Measured properties

Experiments find that CaMnSiO4 (Pnma, at 589 nm, glaucochroite, greatest principal value) has a refractive index of 1.736.
Experiments find that InSb (2e+16 carriers per cm³, at 10060 nm, 298 K) has a refractive index of 3.95.